According to lab measurements, FeO (mean octahedral M-X distance, for Fe-O) has a bond length of 2.1615 Å.
In the laboratory, Pr2W2O9 (P21/c, shortest bond at W(1) site, for W-O) shows a bond length of 1.73 Å.
In the laboratory, Li3FeN2 (Ibam, fluorite-derived, Li(2) site, mean over 4 neighbours, for Li-N) shows a bond length of 2.11 Å.
According to lab measurements, CuSO4(H2O)5 (P-1, mean, for O-H) has a bond length of 0.967 Å.
In the laboratory, K2ZrO3 (shortest, 1 of 5 bonds, for Zr-O) shows a bond length of 1.92 Å.
According to lab measurements, MgAl2O4 (Fd-3m, spinel, for Mg-O) has a bond length of 1.917 Å.
In the laboratory, Np (Im-3m, γ, high-temperature phase, for Np-Np) shows a bond length of 3.05 Å.
According to lab measurements, CaIrO3 (Cmcm, post-perovskite, two short Ir-O1 bonds of compressed octahedron, for Ir-O, 298 K) has a bond length of 1.978 Å.